Values from experiment

Researchers measured InP (F-43m, at 413.3 nm, zincblende) and found that its extinction coefficient is 1.247.
Researchers measured Bi (at 632.8 nm) and found that its extinction coefficient is 4.